Reported measurements

When C (Fd-3m, diamond, effective value for 0-800 C, calorimetric, 273 to 1073 K) is measured, the Debye temperature is 1800 K.
Researchers measured Al68Cu17Ru15 (icosahedral quasicrystal, from T^3 coefficient, calorimetric) and found that its Debye temperature is 600 K.
Researchers measured Be and found that its Debye temperature is 1460 K.
When Ag (characteristic temperature from resistivity, resistivity) is measured, the Debye temperature is 220 K.
Researchers measured K (fitted where Cv is about half the Dulong-Petit value, calorimetric) and found that its Debye temperature is 100 K.
Researchers measured KBr (calorimetric) and found that its Debye temperature is 185 K.
Researchers measured Cu (isotropic continuum average, elastic) and found that its Debye temperature is 341 K.
Researchers measured La (Debye fit near T/theta = 0.3, calorimetric) and found that its Debye temperature is 130 K.
When C (Fd-3m, diamond) is measured, the Debye temperature is 2067 K.
When Co (from data between half the Debye temperature and the Debye temperature, calorimetric) is measured, the Debye temperature is 380 K.
When Si (fit where Cv is about half the Dulong-Petit value, calorimetric) is measured, the Debye temperature is 625 K.
Researchers measured Ca (from specific heat at half the Dulong-Petit value, calorimetric) and found that its Debye temperature is 230 K.
When Ti0.7Nb0.3 (read from smoothed curve through measured data, calorimetric) is measured, the Debye temperature is 226 K.
When (Mg0.48Fe0.52)2SiO4 (hortonolite, elastic) is measured, the Debye temperature is 568 K.
When Nb (295 K) is measured, the Debye temperature is 250 K.
Researchers measured KBr (near 0 K, from T^3 law, calorimetric) and found that its Debye temperature is 174 K.
When Cu (low-temperature limit T to 0, from elastic data, elastic) is measured, the Debye temperature is 345 K.
Researchers measured ThO2 (low-temperature limit) and found that its Debye temperature is 415 K.
Researchers measured Pd (Fm-3m, fcc, approximate, calorimetric) and found that its Debye temperature is 275 K.
When Si is measured, the Debye temperature is 636 K.
When Ag (at T about half the Debye temperature, calorimetric) is measured, the Debye temperature is 220 K.
Researchers measured Al (from elastic data at 290 K, elastic, 290 K) and found that its Debye temperature is 394 K.
Researchers measured InN and found that its Debye temperature is 600 K.
When Ba8Ag4.9Si41.1 (type-I clathrate, diffraction) is measured, the Debye temperature is 427 K.
When Cd (P63/mmc, hcp, calorimetric) is measured, the Debye temperature is 175 K.
Researchers measured Li (calorimetric) and found that its Debye temperature is 335 K.
Researchers measured C (graphite) and found that its Debye temperature is 391 K.
When Th (cubic, elastic, 0 K) is measured, the Debye temperature is 163.83 K.
When Sm (rhombohedral, low-temperature value) is measured, the Debye temperature is 166 K.
When MgAl2O4 (derived from measured elastic moduli at T, elastic, 300 K) is measured, the Debye temperature is 862 K.
When V (low-temperature limit, calorimetric) is measured, the Debye temperature is 399 K.
When W (from electrical resistivity, resistivity) is measured, the Debye temperature is 333 K.